Measured properties

Task: give the experimental result for MnO2 (P42/mnm, rutile, helical spin arrangement along c).
Answer: magnetic order antiferromagnetic

Task: give the experimental result for La0.333Ca0.667MnO3 (charge-ordered superstructure).
Answer: magnetic order antiferromagnetic

Q: What magnetic order has been measured for KMnCl3?
A: antiferromagnetic.

Q: What magnetic order has been measured for Cu3Mn2Al (Fd-3m, cubic)?
A: antiferromagnetic.

Q: What magnetic order has been measured for Dy2O2S?
A: antiferromagnetic.

Q: What magnetic order has been measured for Fe3F8(H2O)2 (hexagonal bronze-type layers, weak ferromagnetism at low temperatures)?
A: antiferromagnetic.

Task: give the experimental result for FeO (Fm-3m, NaCl type, fcc type 2).
Answer: magnetic order antiferromagnetic

Q: What magnetic order has been measured for Fe2O3 (hematite, weak ferromagnetism from spin canting)?
A: antiferromagnetic.

Task: give the experimental result for Gd0.65Cu0.35 (amorphous, metallic glass).
Answer: magnetic order ferromagnetic

Q: What magnetic order has been measured for Li5OsO6 (ordered NaCl type)?
A: antiferromagnetic.

Q: What magnetic order has been measured for Fe3Al (BiF3 type (D03))?
A: ferromagnetic.

Task: give the experimental result for ErMo6Se8 (R-3, Chevrel phase, rhombohedral).
Answer: magnetic order antiferromagnetic

Q: What magnetic order has been measured for NpRu2Si2 (incommensurate, modulated)?
A: antiferromagnetic.

Q: What magnetic order has been measured for GdFe2 (amorphous)?
A: ferrimagnetic.

Q: What magnetic order has been measured for TmCrO3 (perovskite)?
A: antiferromagnetic.

Q: What magnetic order has been measured for Co3La2(NO3)12(H2O)24?
A: antiferromagnetic.

Task: give the experimental result for MnCO3 (canted, weak ferromagnetism in c plane).
Answer: magnetic order antiferromagnetic

Task: give the experimental result for Rb2MnCl4.
Answer: magnetic order antiferromagnetic

Task: give the experimental result for LaOFeAs (spin-density wave).
Answer: magnetic order antiferromagnetic

Q: What magnetic order has been measured for VOBr (bulk, orthorhombic layered)?
A: antiferromagnetic.

Q: What magnetic order has been measured for Ni(IO3)2(H2O)2 (Pbca, β, canted by 1.5 degrees, weak spontaneous moment)?
A: antiferromagnetic.

Q: What magnetic order has been measured for CeB6 (CsCl-type cubic, coexisting with antiferroquadrupolar order)?
A: antiferromagnetic.

Q: What magnetic order has been measured for AgNMn3 (triangular Γ5g)?
A: antiferromagnetic.

Task: give the experimental result for Nb2Co4O9.
Answer: magnetic order antiferromagnetic

Q: What magnetic order has been measured for CuK2(SO4)2(H2O)6?
A: antiferromagnetic.

Task: give the experimental result for SmVO3 (Pnma, GdFeO3-type perovskite, C-type spin order of V).
Answer: magnetic order antiferromagnetic

Q: What magnetic order has been measured for ThCo2Si2 (I4/mmm, ThCr2Si2 type, Co moments)?
A: ferromagnetic.

Q: What magnetic order has been measured for VOCl (Pmmn, FeOCl type)?
A: antiferromagnetic.

Q: What magnetic order has been measured for CuCl2 (metamagnetic, ferromagnetic in strong fields)?
A: antiferromagnetic.

Q: What magnetic order has been measured for Lu2Fe14B (P42/mnm)?
A: ferromagnetic.

Q: What magnetic order has been measured for Sr3Ir2O7?
A: antiferromagnetic.

Q: What magnetic order has been measured for Ce5Rh3?
A: antiferromagnetic.